Fe3O4 (along [100], 298 K) | experimental | saturation magnetostriction -15 10⁻⁶